Laboratory data

formula & method & density [g/cm³] \\
\hline
SrS2O6(H2O)4 (hexagonal) & experiment & 2.373 \\
Ca (initial density of shock samples) & experiment & 1.52 \\
CaSn(BO3)2 (R-3, nordenskiöldine, X-ray density from cell) & experiment & 4.189 \\
Sr5(AsO4)3OH (P63/m, apatite, X-ray density) & experiment & 4.476 \\